## RhSe2Cl7 (orthorhombic)
Experimental results
unit cell: a = 7.88 Å, b = 10.77 Å, c = 12.97 Å

## PtTl (hexagonal)
Experimental results
unit cell: a = 5.616 Å, c = 4.648 Å

## EuBa2Cu3O7 (orthorhombic 123)
Experimental results
unit cell: a = 3.815 Å

## Ba0.9Ca0.1MnO3 (powder, 2H hexagonal perovskite, nominal composition, minor Ba3Mn2O8 and MnO2 present, 298 K)
Experimental results
unit cell: a = 5.7 Å, c = 4.8 Å

## ZrSi (TlI type)
Experimental results
unit cell: a = 3.762 Å, b = 9.912 Å, c = 3.754 Å

## NdCo2Ge2 (I4/mmm, CeAl2Ga2 type)
Experimental results
unit cell: a = 4.038 Å

## Tl0.6Pb0.2Bi0.2Sr1.7Ba0.3Ca2Cu3O9 (P4/mmm, ceramic, Tl-1223, approximate, nominal composition)
Experimental results
unit cell: a = 3.82 Å, c = 15.3 Å

## InP (F-43m, sphalerite, 298 K)
Experimental results
unit cell: a = 5.869 Å

## Ni10P3Sn5 (powder, T3, triclinic Ni10P3Sn5 type)
Experimental results
unit cell: b = 8.416 Å

## ZrScW2PO12 (orthorhombic, 298 K)
Experimental results
unit cell: a = 9.433 Å, b = 12.905 Å, c = 9.318 Å

## Ga2Se3 (monoclinic, ordered vacancies)
Experimental results
unit cell: b = 11.652 Å, c = 6.649 Å

## CdCl2 (R-3m, CdCl2 type)
Experimental results
unit cell: c = 17.48 Å

## MnSO4(H2O) (szmikite)
Experimental results
unit cell: a = 7.116 Å, b = 7.667 Å, c = 7.92 Å

## Be2Fe (P63/mmc, C14)
Experimental results
unit cell: a = 4.215 Å, c = 6.853 Å

## Zr (β, bcc, phase stable above 862 °C)
Experimental results
unit cell: a = 3.61 Å

## CuRh2S4 (Fd-3m, spinel)
Experimental results
unit cell: a = 9.79 Å

## CaC2 (I4/mmm, C11)
Experimental results
unit cell: a = 3.88 Å, c = 6.38 Å

## ZnSnP2 (F-43m, sphalerite, disordered Zn/Sn)
Experimental results
unit cell: a = 5.651 Å

## Mn4Si7 (P-4c2, 298 K)
Experimental results
unit cell: c = 17.463 Å

## SmS (Fm-3m, NaCl type, 298 K)
Experimental results
unit cell: a = 5.972 Å

## CaTe (cF8)
Experimental results
unit cell: a = 6.36 Å

## FeAs (MnP type (B31), Pbnm setting)
Experimental results
unit cell: a = 6.028 Å, b = 5.439 Å, c = 3.373 Å

## (ZrO2)0.97(Y2O3)0.03 (P42/nmc, tetragonal, fluorite-type non-primitive cell, 298 K)
Experimental results
unit cell: a = 5.102 Å

## ZrMo2H2.39 (Fd-3m, MgCu2 type, air-exposed hydride, H content estimated)
Experimental results
unit cell: a = 7.826 Å

## Cu5Si (P4132, beta-Mn type)
Experimental results
unit cell: a = 6.21 Å

## NaGdF4 (P-6, hexagonal, low-temperature)
Experimental results
unit cell: a = 6.02 Å, c = 3.601 Å

## Y (P63/mmc, hcp)
Experimental results
unit cell: a = 3.646 Å, c = 5.731 Å

## H2Si2O5 (orthorhombic, Pmnb)
Experimental results
unit cell: a = 7.47 Å, b = 11.94 Å, c = 4.91 Å

## ZnIn2S4 (R3m, α)
Experimental results
unit cell: a = 3.85 Å, c = 37.06 Å

## Tb1.156Fe4B4 (298 K)
Experimental results
unit cell: a = 7 Å

## KHSO4 (mercallite)
Experimental results
unit cell: a = 9.794 Å, b = 18.96 Å, c = 8.411 Å

## Kr (Fm-3m, fcc, low temperature)
Experimental results
unit cell: a = 5.67 Å